Q: What transverse speed of sound has been measured for NaCN (Fm-3m, cubic, NaCl type (NaCN I), along [111], 293 K)?
A: 1530 m/s.

Task: give the experimental result for NaCN (Fm-3m, cubic, NaCl type (NaCN I), along [100], 293 K).
Answer: transverse speed of sound 454 m/s

Q: What transverse speed of sound has been measured for PbMoO4 (tetragonal, pure mode direction, -16 deg from [100], polarized in (001) plane; from elastic constants, in the basal plane)?
A: 2460 m/s.

Q: What transverse speed of sound has been measured for KBr (any polarisation, along [001])?
A: 1360 m/s.

Q: What transverse speed of sound has been measured for SiO2 (along x axis, polarized 58.5 deg to z, along a)?
A: 3300 m/s.

Q: What transverse speed of sound has been measured for Al?
A: 3133 m/s.

Task: give the experimental result for BaSnO3 (cubic, flux-grown, 298 K).
Answer: transverse speed of sound 3333 m/s

Task: give the experimental result for Zn4Si2O7(OH)2(H2O) (hemimorphite, single observed shear mode, near b-c plane; along = direction cosines, along [0.004,-1.000,0.003], 298 K).
Answer: transverse speed of sound 2126 m/s

Q: What transverse speed of sound has been measured for K0.8Na0.2NbO3 (orthorhombic, [001]c-poled multidomain, c44D mode, along [100])?
A: 4470 m/s.

Task: give the experimental result for Mo (298 K).
Answer: transverse speed of sound 3350 m/s

Q: What transverse speed of sound has been measured for Cd3As2 (polycrystal)?
A: 1600 m/s.

Q: What transverse speed of sound has been measured for Sn (I41/amd, β-Sn (white), 293 K)?
A: 1650 m/s.

Task: give the experimental result for Ni (Fm-3m, polycrystal, fcc).
Answer: transverse speed of sound 3105 m/s

Task: give the experimental result for SiO2 (quartz, fast shear mode, along a).
Answer: transverse speed of sound 5160 m/s

Q: What transverse speed of sound has been measured for Rb?
A: 770 m/s.

Task: give the experimental result for TiO2 (P42/mnm, rutile, polarized [010]; from elastic constants, along [100]).
Answer: transverse speed of sound 6756 m/s

Q: What transverse speed of sound has been measured for Al (Fm-3m, A1 (fcc))?
A: 3130 m/s.

Q: What transverse speed of sound has been measured for Rb (Im-3m, bcc)?
A: 770 m/s.

Q: What transverse speed of sound has been measured for Pd0.775Cu0.06Si0.165 (amorphous, as-spun metallic glass ribbon)?
A: 1787 m/s.

Task: give the experimental result for NaCN (Fm-3m, cubic, NaCl type (NaCN I), fast transverse mode, along [110], 293 K).
Answer: transverse speed of sound 1846 m/s

Q: What transverse speed of sound has been measured for Zn4Si2O7(OH)2(H2O) (hemimorphite, single observed shear mode, near a-c plane; along = direction cosines, along [-0.906,0.008,-0.423], 298 K)?
A: 2991 m/s.

Q: What transverse speed of sound has been measured for Al?
A: 3000 m/s.

Q: What transverse speed of sound has been measured for Bi0.96Pb0.04CuSeO (polycrystal, sample density 8.68 g/cm3, 300 K)?
A: 1835 m/s.

Task: give the experimental result for Al (polarised along [001], along [110]).
Answer: transverse speed of sound 3236 m/s

Task: give the experimental result for Ca (Fm-3m, α (Cu type, fcc)).
Answer: transverse speed of sound 2210 m/s

Task: give the experimental result for Pt (293 K).
Answer: transverse speed of sound 1730 m/s

Q: What transverse speed of sound has been measured for Th?
A: 1630 m/s.

Task: give the experimental result for SiO2 (amorphous).
Answer: transverse speed of sound 3766 m/s

Q: What transverse speed of sound has been measured for Al?
A: 3143 m/s.

Q: What transverse speed of sound has been measured for (Pb(In0.5Nb0.5)O3)0.27(Pb(Mg0.3333Nb0.6667)O3)0.40(PbTiO3)0.33 ([001]c-poled, c44E mode, along [001])?
A: 2900 m/s.

Q: What transverse speed of sound has been measured for Nb (Im-3m, bcc)?
A: 2090 m/s.

Q: What transverse speed of sound has been measured for C (Fd-3m, diamond)?
A: 11650 m/s.